compound & method & density [g/cm³] \\
\hline
Mn(NO3)2(H2O)4 (P21/c, calculated from measured unit cell) & experiment & 2.115 \\
Na2MgAlF7 (weberite, calculated from unit cell) & experiment & 2.97 \\
ZrC & experiment & 6.59 \\
Ca5H2(AsO4)4(H2O)5 (P21/c, vladimirite) & experiment & 3.14 \\
ThSe3 (P21/m, ZrSe3 type, X-ray density from lattice parameters) & experiment & 6.77 \\
MgFe2O4 (spinel) & experiment & 4.55 \\
(H3O)Ti2B(PO4)4(H2O) (tetragonal, calculated from X-ray cell) & experiment & 2.643 \\
Bi2(TeO3)2(SeO4) (C2/c, calculated from unit cell) & experiment & 6.807 \\
TiO2 (α) & experiment & 4.14 \\
La (P63/mmc, dhcp, 298 K) & experiment & 6.162 \\
La (P63/mmc, hcp, 298 K) & experiment & 6.1453 \\
ZrCl3 & experiment & 3.05 \\